Researchers measured C (diamond, donor, single-substitutional, for N) and found that its defect level below the conduction band is 1.7 eV.

When CdTe (zinc blende, donor, Cl on Te site, charge state +, for Cl) is measured, the defect level below the conduction band is 0.014 eV.

When C (diamond, donor, ionization energy, for P) is measured, the defect level below the conduction band is 0.6 eV.

Researchers measured GaN (carbon-related deep level, for C) and found that its defect level below the conduction band is 3.3 eV.